formula, source, density [g/cm³]
ZnI2 (CdI2 type), experimental, 4.7
Al6(PO4)4(OH)6(H2O)9 (wavellite), experimental, 2.3
"FeCr2S4 (Fd-3m, daubréelite, calculated from X-ray cell)", experimental, 3.842
(NH4)6Ce(SO4)5(H2O)3 (298 K), experimental, 2.105
KI, experimental, 3.1257
MnSi (288 K), experimental, 5.9
"CaCe2(CO3)3F2 (parisite-(Ce), hexagonal, calculated from X-ray cell)", experimental, 4.301
S (S6 rings), experimental, 2.2
"Er2Ge2O7 (P41212, directly measured density)", experimental, 6.99
Yb6Cl13 (C2/c), experimental, 5.34
"Li3In2(PO4)3 (hexagonal low-temperature modification, calculated from lattice parameters)", experimental, 3.72
SiO2 (α quartz), experimental, 2.648
Mg(SbO3)2(H2O)12, experimental, 2.6
PbClF, experimental, 7.05
"Cu5LuSe4 (hexagonal, Cu5RTe4 type)", experimental, 6.7
"MgSO4(H2O)7 (P212121, epsomite, 298 K)", experimental, 1.679
Fe2Zr, experimental, 7.7
UN (100% theoretical density), experimental, 14.3
Cu2Cl(OH)3 (atacamite), experimental, 3.8
BaCa(CO3)2 (barytocalcite), experimental, 3.71
FeH(SO4)2(H2O)4 (rhomboclase), experimental, 2.23
SrSeO4 (orthorhombic), experimental, 4.23
"LuBr3 (R-3, Ce-doped, 0.76 mol%)", experimental, 5.17
UNi5, experimental, 11.3
Gd2O3, experimental, 7.61
"Mn (A12, 293 K)", experimental, 7.5
GaP0.38As0.62 (293 K), experimental, 4.89
"ThGeO4 (I41/a, scheelite (α), directly measured density)", experimental, 7.98
HfBr4 (cubic), experimental, 5.09
"NbO2 (tetragonal, 293 K)", experimental, 5.9
"Tl2GeS3 (triclinic, calculated from measured cell)", experimental, 5.95
Ca4.981Fe0.930Mn0.123Si5.985O18 (ferrobustamite), experimental, 3.09